formula, source, melting point [°C]
"Pu (Im-3m, ε, bcc)", measured, 640
PbSnO3, measured, 1120
U, measured, 1130
SrB6, measured, 2230
TiAu2, measured, 1460
CaSiO3 (pseudowollastonite (α)), measured, 1540
La2O3 (freezing point), measured, 2260
MnAu, measured, 1260
CaAl2Si2O8 (plagioclase (anorthite)), measured, 1550
KMgCl3(H2O)6 (carnallite), measured, 167
AsF5 (triple point), measured, -80
SbBr3 (P212121), measured, 97
Na2Ge4O9 (congruent), measured, 1080
PbGeS3 (incongruent), measured, 593
BaTiO3 (approximate), measured, 1620
BaFCl (tetragonal), measured, 1010